[experimental] Fe2Nb3 (η, component in hydrogen-free Nb-Fe alloy, for Fe, 298 K): quadrupole splitting = 0.21 mm/s
[experimental] FeIn2S4 (Fd-3m, thiospinel (indite), high-spin octahedral Fe2+, for Fe, 79 K): quadrupole splitting = 3.12 mm/s
[experimental] Fe2O3 (α (haematite), octahedral Fe3+, magnetically split spectrum, for Fe, 298 K): quadrupole splitting = 0.21 mm/s
[experimental] TeBr4 (at liquid nitrogen temperature, for Te): quadrupole splitting = 5 mm/s
[experimental] KAu(CN)2Cl2 (liquid helium temperature, for Au): quadrupole splitting = 5.26 mm/s
[experimental] FeZnF5(H2O)2 (for Fe, 80 K): quadrupole splitting = 0.55 mm/s
[experimental] FeCl3(H2O)6 (for Fe, 298 K): quadrupole splitting = 0.97 mm/s
[experimental] Fe2O3 (R-3c, powder, hematite, magnetically split sextet, for Fe, 298 K): quadrupole splitting = 0.2 mm/s
[experimental] TbNiSn (orthorhombic, minority Sn substituting on the Ni site, for Sn, 298 K): quadrupole splitting = 1.48 mm/s
[experimental] Na2Fe(CN)5NO(H2O)2 (for Fe, 298 K): quadrupole splitting = 1.7034 mm/s
[experimental] Fe3Al2(SiO4)3 (almandine, Fe2+, dodecahedral site, for Fe, 298 K): quadrupole splitting = 3.51 mm/s
[experimental] Fe6(OH)12CO3 (green rust GR1, Fe(II) doublet D2, for Fe, 78 K): quadrupole splitting = 2.55 mm/s
[experimental] ZnFeF5(H2O)2 (Fe3+ site, for Fe, 77 K): quadrupole splitting = 0.553 mm/s
[experimental] NiTiO3 (dilute Fe probe, for Fe, 298 K): quadrupole splitting = 0.37 mm/s
[experimental] FeTiO3 (R-3, ilmenite, for Fe, 300 K): quadrupole splitting = 0.7 mm/s
[experimental] MgFeSiO4 (olivine, for Fe): quadrupole splitting = 2.94 mm/s
[experimental] Tb5Fe2B6 (Fe1 6c site, for Fe, 80 K): quadrupole splitting = 0.87 mm/s
[experimental] FeN0.111 (austenite (fcc), Fe with 2 N in first shell, m in second; ordered-structure fit, for Fe): quadrupole splitting = 0.95 mm/s
[experimental] FeCO3 (siderite, mineral in I-coal sample, for Fe, 298 K): quadrupole splitting = 1.81 mm/s
[experimental] FeS2 (powder, pyrite, in flotation concentrate, for Fe, 300 K): quadrupole splitting = 0.53 mm/s
[experimental] La1.75Ba0.25CuO4 (ceramic, tetragonal, dilute 57Fe probe on Cu site, for Fe, 298 K): quadrupole splitting = 1.37 mm/s
[experimental] AuEr (for Au, 4.2 K): quadrupole splitting = 4.93 mm/s
[experimental] Ca0.2Fe1.8Si2O6 (pyroxene, Fe2+ at M1, 2Fe1Ca neighbours, synthetic, for Fe, 298 K): quadrupole splitting = 2.295 mm/s
[experimental] Fe2TiO5 (pseudobrookite, approximate, Fe3+, broad doublet, for Fe, 298 K): quadrupole splitting = 0.55 mm/s